{"formula": "Ge (maximum, approximate, for Co)", "source": "lab-measured", "solid solubility [per cm³]": 2e+15}
{"formula": "SiC (for Be, 2073 K)", "source": "lab-measured", "solid solubility [per cm³]": 7e+17}
{"formula": "SiC (solubility limit, for Be)", "source": "lab-measured", "solid solubility [per cm³]": 8e+20}
{"formula": "Si (maximum, for Ni, 1573 K)", "source": "lab-measured", "solid solubility [per cm³]": 8e+17}